InAs (F-43m, zinc blende, 300 K) was studied experimentally, and its elastic constant C12 equals 45.26 GPa.
UBe13 (uncertainty ±22 GPa, 298 K) was studied experimentally, and its elastic constant C12 equals 7 GPa.
As measured, Mg1.82Fe0.18SiO4 (olivine, 298 K) is found to have an elastic constant C12 of 67.9 GPa.
Cu (Fm-3m, fcc) was studied experimentally, and its elastic constant C12 equals 122 GPa.